Measured properties

HgS (α (cinnabar)) was studied experimentally, and its band gap equals 2.0 eV.

CeFe4P12 (Im-3, filled skutterudite, NMR) was studied experimentally, and its band gap equals 0.1 eV.

As measured, TiO2 (Pbca, brookite) is found to have a band gap of 3.3 eV.

As measured, Mg2Sn (Fm-3m, antifluorite) is found to have a band gap of 0.3 eV.